Laboratory data

composition & method & optical gap [eV] \\
\hline
Si (indirect-transition model, boron-doped p-type wafer under oxide/metal nanoparticle layer, optical absorption) & experiment & 1.1 \\
ZnAs2 (monoclinic, E parallel to c, p-type, optical absorption, along c, 297 K) & experiment & 0.9 \\